As measured, Fe0.1V0.9H0.50 (body-centred orthorhombic (uncertain)) is found to have a unit cell of a = 2.95 Å, b = 3.09 Å, c = 3.36 Å.
As measured, HgNH2Cl (orthorhombic) is found to have a unit cell of a = 5.167 Å, b = 4.357 Å, c = 6.69 Å.
As measured, Ca9.2(PO4)5.55F2 (P63/m, apatite) is found to have a unit cell of a = 9.365 Å, c = 6.882 Å.
CaTiO3 (orthorhombic perovskite, synthetic) was studied experimentally, and its unit cell equals a = 5.37 Å, b = 7.64 Å, c = 5.44 Å.
KSr4(BO3)3 (powder) was studied experimentally, and its unit cell equals a = 11.025 Å, b = 11.977 Å, c = 6.872 Å.
As measured, AgAsZn (cubic fluorite-like) is found to have a unit cell of a = 5.912 Å.
In (tetragonal, 293 K) was studied experimentally, and its unit cell equals a = 4.599 Å, c = 4.947 Å.
As measured, Bi1.6Pb0.4Sr2Ca2Cu3O10 is found to have a unit cell of a = 5.413 Å, b = 5.413 Å, c = 37.1 Å.
As measured, Zr5Ge4 (Zr5Si4 type) is found to have a unit cell of a = 7.24 Å, c = 13.16 Å.
As measured, YbBa2Cu3O7 (orthorhombic) is found to have a unit cell of c = 11.61 Å.
As measured, Ba2Sb4GeS10 (tetragonal) is found to have a unit cell of a = 11.312 Å, c = 13.638 Å.
As measured, Tl2Ba2Ca2Cu3O10 (2223) is found to have a unit cell of a = 3.85 Å, c = 35.9 Å.
FeMn2O4 (Fd-3m, cubic spinel, 298 K) was studied experimentally, and its unit cell equals a = 8.49 Å.
As measured, BiNSr3 (Pm-3m, cubic antiperovskite) is found to have a unit cell of a = 5.207 Å.
LaBO3 (aragonite type) was studied experimentally, and its unit cell equals a = 5.1 Å, b = 8.22 Å, c = 5.83 Å.
V0.70N0.30 (hexagonal V2N, N-rich limit of V2N phase) was studied experimentally, and its unit cell equals a = 2.841 Å, c = 4.55 Å.
Rb2B7H5O14 (P21/n setting, 298 K) was studied experimentally, and its unit cell equals a = 8.047 Å, b = 11.785 Å, c = 13.952 Å.
Ca2B2O5(H2O) was studied experimentally, and its unit cell equals a = 6.719 Å, b = 5.434 Å, c = 3.555 Å.
ZrW2 (Fd-3m, MgCu2 type) was studied experimentally, and its unit cell equals a = 7.6 Å.
K2HgNi(NO2)6 was studied experimentally, and its unit cell equals a = 10.29 Å.
ZrSiSe (tetragonal) was studied experimentally, and its unit cell equals c = 8.36 Å.
As measured, NaHF2 (R-3m, F5_1 type) is found to have a unit cell of a = 3.5 Å.
CrSb2 (marcasite) was studied experimentally, and its unit cell equals a = 3.278 Å, b = 6.031 Å, c = 6.875 Å.
As measured, Li3V2(PO4)3 (monoclinic) is found to have a unit cell of a = 8.61 Å, b = 8.595 Å, c = 12.043 Å.
As measured, ((NH4)0.300K0.700)2SO4 (293 K) is found to have a unit cell of a = 7.613 Å, b = 10.131 Å, c = 5.811 Å.
Mn (beta-Mn (A13)) was studied experimentally, and its unit cell equals a = 6.316 Å.
As measured, Ni3Ta (polycrystal, monoclinic, phase within multiphase Ni-Al-Ta alloy, dissolves about 2-3 at.% Al) is found to have a unit cell of a = 5.12 Å.
Nb6Sn5 (oI44) was studied experimentally, and its unit cell equals a = 5.656 Å, b = 9.199 Å, c = 16.843 Å.
As measured, BaGeOS2 (orthorhombic) is found to have a unit cell of b = 8.413 Å.
K3NdSi6O15(H2O)2 was studied experimentally, and its unit cell equals a = 16.008 Å, b = 15.004 Å, c = 7.279 Å.
As measured, TiH2 (tetragonal (fct), face-centred tetragonal cell) is found to have a unit cell of a = 4.528 Å, c = 4.279 Å.
Ba(Nd0.5Re0.5)O3 (perovskite, (NH4)3FeF6 structure) was studied experimentally, and its unit cell equals a = 8.51 Å.